- Bi (enthalpy of atomisation at 298 K, 298 K): cohesive energy (lab-measured) 50.1 kcal/mol
- S (heat of atomization at 300 K, 300 K): cohesive energy (lab-measured) 66 kcal/mol
- Sc (heat of sublimation at 25 C, 298 K): cohesive energy (lab-measured) 93 kcal/mol
- CdS (four-coordinate structure): cohesive energy (lab-measured) 132 kcal/mol
- Pr (heat of vaporization at 0 K, 0 K): cohesive energy (lab-measured) 85.3 kcal/mol
- Sb (heat of atomization at 300 K or melting point, whichever lower): cohesive energy (lab-measured) 62 kcal/mol
- S (enthalpy of atomisation at 298 K, 298 K): cohesive energy (lab-measured) 65.65 kcal/mol
- W (enthalpy of atomisation at 298 K, 298 K): cohesive energy (lab-measured) 205.5 kcal/mol
- AgBr (298 K): cohesive energy (lab-measured) 118.7 kcal/mol
- Cu: cohesive energy (lab-measured) 81.2 kcal/mol
- Au (heat of vaporization at 298 K, 298 K): cohesive energy (lab-measured) 88 kcal/mol
- CsCl (Pm-3m, CsCl type): cohesive energy (lab-measured) 151.3 kcal/mol
- Th (sublimation enthalpy at 298 K, 298 K): cohesive energy (lab-measured) 142.6 kcal/mol
- CuBr2 (298 K): cohesive energy (lab-measured) 169 kcal/mol
- Rb (sublimation enthalpy at room temperature, 298 K): cohesive energy (lab-measured) 18.9 kcal/mol
- Lu: cohesive energy (lab-measured) 102.2 kcal/mol
- Pb: cohesive energy (lab-measured) 46.3 kcal/mol
- Zn (sublimation energy, 0 K): cohesive energy (lab-measured) 31.2 kcal/mol
- Gd (heat of sublimation at 25 C, 298 K): cohesive energy (lab-measured) 95.347 kcal/mol
- I2 (atomization enthalpy at 298 K, 298 K): cohesive energy (lab-measured) 50.4 kcal/mol
- Na (heat of sublimation at 298 K, 298 K): cohesive energy (lab-measured) 25.98 kcal/mol
- MgCl2 (298 K): cohesive energy (lab-measured) 247.4 kcal/mol
- Ta (standard sublimation enthalpy): cohesive energy (lab-measured) 189.8 kcal/mol
- TiC: cohesive energy (lab-measured) 328 kcal/mol